Q: What thermal conductivity has been measured for Os (residual resistivity 27.8 nohm cm, in the basal plane, 10 K)?
A: 870 W/(m K).

Task: give the experimental result for ZrB2 (lattice part).
Answer: thermal conductivity 19 W/(m K)

Q: What thermal conductivity has been measured for Cu (polycrystal, metallurgical foil)?
A: 400 W/(m K).

Q: What thermal conductivity has been measured for C (amorphous, 80 K)?
A: 0.56 W/(m K).

Q: What thermal conductivity has been measured for KGd(WO4)2 (along b, 298 K)?
A: 2.6 W/(m K).

Task: give the experimental result for TiO2 (rutile, in the basal plane, 5 K).
Answer: thermal conductivity 265 W/(m K)

Task: give the experimental result for Si3N4.
Answer: thermal conductivity 34 W/(m K)

Task: give the experimental result for CaO (ceramic, 673 K).
Answer: thermal conductivity 9 W/(m K)